Values from experiment

composition, source, elastic constant C35 [GPa]
CaSO4(H2O)2, measured, -17.4
"CaSO4(H2O)2 (gypsum, 298 K)", measured, -17.4